Nd₂S₃ is a semiconductor whose energy gap is around 2.65 eV.

Consider AgAlS₂, which has an energy gap of approximately 3.13 eV.